Measured properties

formula & method & melting point [°C] \\
\hline
(NPBr2)5 & experiment & 104 \\
HfC (NaCl type) & experiment & 3890 \\
MnO (NaCl type) & experiment & 1880 \\
NaNp2(PO4)3 (NZP type (β), rhombohedral) & experiment & 1650 \\